Values from experiment

According to lab measurements, CaAl2Si2O8 has a melting point of 1830 K.